{"formula": "Gd (against CaSnO3; dilute Sn-119 impurity, about 0.5 at.% Sn, for Sn, 4.5 K)", "source": "experimental", "isomer shift [mm/s]": 1.91}